Experimental results

SiC (ceramic, load 137.29 N, hot pressed, grade SiC-B) by measurement -> Knoop hardness 17.1 GPa
CaF2 (Fm-3m, fluorite) by measurement -> Knoop hardness 1.63 GPa